According to lab measurements, MgCl2(H2O)6 has a melting point of 117.1 °C.
In the laboratory, Ga (pseudotetragonal) shows a melting point of 30 °C.
According to lab measurements, Pb6Sb14S27 (hexagonal, incongruent) has a melting point of 540 °C.
In the laboratory, TlSnSe2 (incongruent) shows a melting point of 397 °C.
According to lab measurements, Na5Er9F32 has a melting point of 960 °C.
In the laboratory, LiBO2(H2O)8 (partly incongruent) shows a melting point of 47 °C.
In the laboratory, TaCo2 (Fd-3m, MgCu2 type (C15), incipient melting) shows a melting point of 1610 °C.
In the laboratory, W (body-centered cubic) shows a melting point of 3380 °C.
According to lab measurements, InAlCl4 (congruent) has a melting point of 255 °C.
According to lab measurements, Yb2O3 has a melting point of 2350 °C.
In the laboratory, RbSnCl3 shows a melting point of 218 °C.
In the laboratory, H3PO4 (ortho) shows a melting point of 42 °C.
According to lab measurements, TlBr (Pm-3m, CsCl type, congruent) has a melting point of 480 °C.
According to lab measurements, Al2O3 (R-3c, corundum) has a melting point of 2020 °C.
According to lab measurements, KOH(H2O) (congruent, monohydrate) has a melting point of 143 °C.
According to lab measurements, Th has a melting point of 1745 °C.
In the laboratory, Mn5Si3 (P63/mcm, D8_8, Mn5Si3 type) shows a melting point of 1280 °C.
In the laboratory, Cs2SeO4 shows a melting point of 985 °C.
According to lab measurements, MgAl2O4 (cubic) has a melting point of 2115 °C.
In the laboratory, ZnTe (congruent melting point) shows a melting point of 1300 °C.
In the laboratory, Cr (Im-3m, bcc) shows a melting point of 1920 °C.
In the laboratory, Ag0.382Zn0.618 (γ) shows a melting point of 664 °C.
According to lab measurements, K2ZrF6 (melts with decomposition) has a melting point of 600 °C.
In the laboratory, Si shows a melting point of 1411 °C.
In the laboratory, Pb4O3Br2 shows a melting point of 707 °C.
According to lab measurements, Fe0.48S0.52 (P63/mmc, NiAs type, congruent, Fe1-xS at 52 at.% S) has a melting point of 1188 °C.
According to lab measurements, NiAl2O4 has a melting point of 2020 °C.
According to lab measurements, SbF5(SO2) has a melting point of 57 °C.
In the laboratory, TbBr3 shows a melting point of 828 °C.
In the laboratory, Y3Al5O12 (Ia-3d, garnet, Nd-doped) shows a melting point of 1960 °C.
In the laboratory, SiH3Br shows a melting point of -93.9 °C.
According to lab measurements, NaI (Tl-activated scintillator) has a melting point of 651 °C.